Laboratory data

Measurements on Sr2Nb10O27 yield a density of 5.653 g/cm³.

Measurements on Na0.88Ca0.12Al1.12Si2.88O8 (albite) yield a density of 2.646 g/cm³.

Measurements on Co3O4 (Fd-3m, spinel, pycnometric, not X-ray) yield a density of 6.07 g/cm³.

Measurements on RbAlSiO4 (Pna21) yield a density of 3.14 g/cm³.

Measurements on PbO (powder) yield a density of 9.25 g/cm³.

Measurements on CuFeS2 (chalcopyrite, approximate, natural mineral) yield a density of 4.2 g/cm³.

Measurements on Ce6Si4S17 (triclinic, calculated from X-ray cell) yield a density of 3.934 g/cm³.

Measurements on Na2UF6 (Fm-3m, α, cubic fluorite) yield a density of 5.08 g/cm³.

By experiment, one obtains for MnO2 (298 K) a density of 5.03 g/cm³.

Measurements on La2Be2O5 (C2/c, monoclinic) yield a density of 6.061 g/cm³.

Measurements on CdS (P63mc, greenockite, calculated from cell) yield a density of 4.824 g/cm³.

Measurements on CaAl2Si4O12(H2O)6 (levynite) yield a density of 2.14 g/cm³.

Measurements on In (face-centered tetragonal, 293.2 K) yield a density of 7.3 g/cm³.

By experiment, one obtains for Ba (298 K) a density of 3.6 g/cm³.

Measurements on Pb3O4 yield a density of 9.19 g/cm³.

Measurements on Co2.33Sb0.67O4 (Fd-3m, spinel) yield a density of 6.04 g/cm³.

Measurements on Pb7S2Br10 (hexagonal, calculated from measured lattice parameters) yield a density of 6.817 g/cm³.

Measurements on WC yield a density of 15.77 g/cm³.

Measurements on PbWO4 (P21/c, raspite) yield a density of 8.47 g/cm³.

By experiment, one obtains for CdSO4 (orthorhombic) a density of 4.691 g/cm³.

Measurements on CdAl2Te4 (defect chalcopyrite, structure type marked uncertain) yield a density of 5.1 g/cm³.

By experiment, one obtains for Be2SiO4 (phenakite, mean specific gravity of gem material) a density of 2.96 g/cm³.

Measurements on Ca3(BO3)2 yield a density of 3.1 g/cm³.

By experiment, one obtains for CsCeSiSe4 (orthorhombic, calculated from X-ray cell) a density of 4.727 g/cm³.

By experiment, one obtains for FeB (orthorhombic) a density of 6.73 g/cm³.

By experiment, one obtains for WO2Cl2 (orthorhombic, 298 K) a density of 4.67 g/cm³.

By experiment, one obtains for Te(OH)6 (Fd-3c, cubic) a density of 3.158 g/cm³.

Measurements on Na2SO4(H2O)10 (P21/c, X-ray density) yield a density of 1.469 g/cm³.

By experiment, one obtains for Al2O3 (α, true density, fused alumina, 99.5% pure) a density of 3.98 g/cm³.

By experiment, one obtains for Rb (293 K) a density of 1.534 g/cm³.

By experiment, one obtains for Sn (α (grey tin, cubic)) a density of 5.85 g/cm³.

Measurements on Zn(NH3)2Cl2 yield a density of 2.1 g/cm³.